RbUF5 by measurement -> melting point 735 °C
Na2S2O7 (dissociates in air, losing SO3) by measurement -> melting point 399 °C
Fe(NO3)2(H2O)6 (congruent, hydrate in the salt-water system) by measurement -> melting point 60.5 °C
MgCr2O4 (magnesiochromite) by measurement -> melting point 2350 °C
U (Im-3m, γ, bcc) by measurement -> melting point 1130 °C
Na2SO4(H2O)7 (incongruent, metastable, peritectic to anhydrous Na2SO4 and saturated solution) by measurement -> melting point 24.2 °C
Ta5Si3 (approximate, congruent) by measurement -> melting point 2500 °C
BaGa2GeS6 (trigonal) by measurement -> melting point 941 °C